Reported measurements

When K6Na2(VO)2(SO4)7 (P43212, shortest V-O bond, for V-O) is measured, the bond length is 1.6 Å.

Researchers measured SiC (ZnS type, for Si-C) and found that its bond length is 1.9 Å.

When Zr (hexagonal, to closest atom out of basal plane, for Zr-Zr) is measured, the bond length is 3.2 Å.

When CsMnCl3(H2O)2 (Pcca, orthorhombic, Cl(II) site, for Mn-Cl) is measured, the bond length is 2.5 Å.

When H2O (amorphous, amorphous ice II, for O-O) is measured, the bond length is 2.8 Å.

Researchers measured Pr(BrO3)3(H2O)9 (P63/mmc, prismatic water oxygen, for Pr-O) and found that its bond length is 2.5 Å.

Researchers measured Si (diamond structure, for Si-Si) and found that its bond length is 2.3 Å.

Researchers measured ScB2 (AlB2 type, for Sc-B) and found that its bond length is 2.5 Å.

When CaBePO4F (herderite, for Be-F) is measured, the bond length is 1.7 Å.

Researchers measured HfO2 (Fm-3m, fluorite structure, for Hf-O) and found that its bond length is 2.2 Å.

When MnSO4(H2O) (C2/c, monoclinic, kieserite type, Mn-O(2), sulfate oxygen, for Mn-O) is measured, the bond length is 2.1 Å.

Researchers measured Cs3Re3Cl12 (mean, 10-coordinated Cs site III, for Cs-Cl) and found that its bond length is 3.6 Å.

Researchers measured CuUO4 (equatorial Cu-O in elongated CuO6 octahedron, for Cu-O) and found that its bond length is 1.9 Å.

Researchers measured MgPr (Pm-3m, CsCl type, for Mg-Pr) and found that its bond length is 3.4 Å.

Researchers measured EuBa2Cu3O7 (Pmmm, orthorhombic, Cu(1)-O(1) bond, for Cu-O) and found that its bond length is 1.9 Å.

When K4Eu(NCS)7(H2O)6 (C2/c, shorter of two distances, for Eu-N) is measured, the bond length is 2.4 Å.

Researchers measured Sn (tetragonal (white), for Sn-Sn) and found that its bond length is 3 Å.

Researchers measured CsH (for Cs-H) and found that its bond length is 3.2 Å.

Researchers measured ZrSe3 (P21/m, ZrSe3 type, variant A, chalcogen-chalcogen pair, for Se-Se) and found that its bond length is 2.3 Å.

When ZnO (bulk, single bond along threefold axis, for Zn-O, along c) is measured, the bond length is 2 Å.

Researchers measured NbO (NaCl type, defect, metal-metal distance, 25% vacancies, for Nb-Nb) and found that its bond length is 3 Å.

When Rb6C60 (powder, bcc, for Rb-Rb) is measured, the bond length is 4.1 Å.

When I2O5 (I1-O5, bridging, for I-O) is measured, the bond length is 1.9 Å.

When CuO (tenorite, longer pair in CuO4 square plane, for Cu-O) is measured, the bond length is 1.9 Å.